Measured properties

| composition | Seebeck coefficient [μV/K], measured |
|---|---|
| Co2TiAl (300 K) | -55 |
| MnB | 6.7 |
| Cd (P63/mmc, polycrystal, hcp, approximate, 300 K) | 2 |
| LuNi2B2C (298 K) | -5.1 |